{"formula": "Nb5Si3", "source": "experimental", "melting point [°C]": 2450}
{"formula": "ZnSb (deformed diamond)", "source": "experimental", "melting point [°C]": 546}
{"formula": "Pt0.747Ir0.253 (solidus)", "source": "experimental", "melting point [°C]": 1840}
{"formula": "F2 (solid)", "source": "experimental", "melting point [°C]": -219.66}
{"formula": "CdTe (under 0.5 atm Cd vapour)", "source": "experimental", "melting point [°C]": 1092}
{"formula": "Zn8Ag5 (incongruent)", "source": "experimental", "melting point [°C]": 665}
{"formula": "P4O10 (orthorhombic II)", "source": "experimental", "melting point [°C]": 562}
{"formula": "H2SeO4(H2O) (Pbca, orthorhombic)", "source": "experimental", "melting point [°C]": 26}